Measured properties

compound	defect level above the valence band (experimental) [eV]
Ge (acceptor, for Zn, 300 K)	0.09
Si (double donor, 2+/+ transition, for vacancy)	0.13
Si (gamma-irradiated p-type, for vacancy-boron complex)	0.43
GaAs (acceptor, second ionization, Ga on As site, Ga-rich melt-grown, approximate, for Ga antisite)	0.2
Si (deep donor, for Fe)	0.39
Ge (deep acceptor, for divacancy-hydrogen complex (V2H))	0.072
CdTe (film, acceptor, Cu on Cd site, polycrystalline film in CdS/CdTe cell, for Cu)	0.35
Si (interstitial, for Mo, 298 K)	0.28
GaP (double acceptor (2-/-), substitutional on cation site, for Ni)	1.55
Si (interstitial C, donor, for C)	0.27
Si (donor, p-type, for Au)	0.35
InSb (F-43m, zincblende, acceptor, for Zn)	0.008